Values from experiment

Bi4Ge3O12 (at 630 nm) by measurement -> refractive index 2.098
MgTiO3 (at 589 nm, geikielite, along c) by measurement -> refractive index 1.95
K2MgF4 (at 589 nm, tetragonal, in the basal plane) by measurement -> refractive index 1.379
Pt(NH3)5Cl4(H2O) (at 589 nm, in the basal plane) by measurement -> refractive index 1.718
CaTiOSiO4 (at 589 nm, titanite, natural, 0.40% Fe2O3, 0.27% Al2O3, middle principal value) by measurement -> refractive index 1.97
ZnSe (at 5000 nm) by measurement -> refractive index 2.429
RbClO4 (at 589 nm, greatest principal value, 298 K) by measurement -> refractive index 1.4731
(NH4)2SO4 (at 431 nm, greatest principal value, 353 K) by measurement -> refractive index 1.5406
UO2SO4(H2O)3 (at 589 nm, greatest principal value) by measurement -> refractive index 1.593
SiO2 (quartz, visible range) by measurement -> refractive index 1.54
SiO2 (amorphous, at 405 nm, synthetic fused silica, Suprasil) by measurement -> refractive index 1.4696
Sr3SiO5 (at 589 nm, least principal value) by measurement -> refractive index 1.785
Be2SiO4 (at 589 nm, phenakite, single value for birefringent crystal) by measurement -> refractive index 1.66
AsS (realgar, biaxial crystal) by measurement -> refractive index 2.68
ZrSiO4 (I41/amd, at 589 nm, zircon, in the basal plane) by measurement -> refractive index 1.93
SrAl2Si2O8 (at 589 nm, middle principal value) by measurement -> refractive index 1.582